When Pd (crystalline) is measured, the plasma energy is 6.5 eV.
When Cu (approximate, Drude plasma energy) is measured, the plasma energy is 9 eV.
Researchers measured Pt and found that its plasma energy is 5.1 eV.
Researchers measured Rb (from optical plasma edge, core polarisation neglected) and found that its plasma energy is 3.6 eV.
When Na (Im-3m, bcc) is measured, the plasma energy is 5.7 eV.
Researchers measured Nb (from infrared Drude fit) and found that its plasma energy is 7.2 eV.
When K0.3MoO3 (blue bronze, unscreened, light polarized parallel to b, along b, 300 K) is measured, the plasma energy is 2.7 eV.
When Cu (bulk, Drude parameter) is measured, the plasma energy is 9.3 eV.
Researchers measured Au and found that its plasma energy is 8.7 eV.